{"formula": "MgSO4(H2O)5 (mean of six in MeO6 octahedron, for Mg-O)", "source": "measured", "bond length [Å]": 2.063}